Experiment gives Ir (zero field, SRD1000 reference sample) a superconducting temperature of 0.0998 K. Experiment gives Bi1.7Pb0.25Sr1.47Ca2.54Cu3.1O10 (orthorhombic, unspecified oxygen excess) a superconducting temperature of 105 K. Experiments find that Tl2Ba1.0Sr1.0CaCu2O8 (zero resistance) has a superconducting temperature of 82 K. Experiment gives Sn (bulk) a superconducting temperature of 3.73 K. Experiments find that Ba8Si46 (clathrate type I, prepared by high-pressure synthesis) has a superconducting temperature of 8 K. Experiments find that HgBa2CuO4 (P4/mmm, approximate maximum value) has a superconducting temperature of 90 K. Experiments find that Bi2Sr2Ca2Cu3O10 (Bi-2223, optimum doping, oxygen content slightly off stoichiometric) has a superconducting temperature of 110 K. Experiment gives V (crystalline element) a superconducting temperature of 5.4 K. Experiment gives Mo30Re29Ru36Pd1Pt4 (P63/mmc, hcp) a superconducting temperature of 8.17 K. Experiments find that YBa2Cu3O7 (ceramic, nominal formula) has a superconducting temperature of 92 K. Experiment gives Tl2Ba2Ca2Cu3O10 (film, 2223, dc single-target sputtered on LaAlO3) a superconducting temperature of 110 K. Experiment gives AuAl2 a superconducting temperature of 0.15988 K. Experiment gives La1.85Sr0.15Cu0.985Ni0.015O4 (powder) a superconducting temperature of 31.7 K. Experiments find that (La0.92Ba0.08)2CuO4 has a superconducting temperature of 30 K. Experiments find that La (impure early sample) has a superconducting temperature of 4.7 K. Experiments find that PbMo6S8 (Chevrel phase) has a superconducting temperature of 15 K. Experiments find that Ta3Rh2 has a superconducting temperature of 2.35 K. Experiment gives ZrP1.25Se0.75 (polycrystal) a superconducting temperature of 6.3 K. Experiments find that Tl2Ba2Ca2Cu3O10 (2223) has a superconducting temperature of 125 K. Experiment gives SiC (F-43m, 3C, heavily boron-doped bulk, effective B concentration above 1e21 cm-3, approximate) a superconducting temperature of 1.4 K. Experiments find that Cd1.1Mo6S8 (Chevrel phase) has a superconducting temperature of 3.5 K. Experiments find that Tl2Ba2Ca2Cu3O10 (film, onset, c-axis oriented polycrystalline film) has a superconducting temperature of 116 K. Experiments find that YBa2Cu3O7 (Y-123, highest reported, optimized doping, nominal oxygen content) has a superconducting temperature of 92 K. Experiments find that Tl2Ba2Ca2Cu3O10 (Tl2223, onset) has a superconducting temperature of 120 K. Experiment gives ZrB12 a superconducting temperature of 6.02 K. Experiments find that HgBa2Ca3Cu4O10 (P4/mmm, Hg-1234, optimal oxygen content, excess oxygen delta omitted from formula) has a superconducting temperature of 129 K. Experiment gives Bi2Sr2Ca3Cu4O12 (Bi2234) a superconducting temperature of 90 K. Experiments find that V0.25Ti0.75 (polycrystal, as-cast, arc-melted) has a superconducting temperature of 6.2 K. Experiments find that HoBa2Cu3O7 (oxygen content 7-δ) has a superconducting temperature of 89.5 K. Experiments find that DyBa2Cu3O7 (orthorhombic 1-2-3, zero resistance) has a superconducting temperature of 91.2 K. Experiments find that ErBa2Cu3O7 (approximate) has a superconducting temperature of 90 K. Experiments find that Hg0.8Ru0.2Ba2CuO4.2 (1201, midpoint, as synthesised) has a superconducting temperature of 91 K.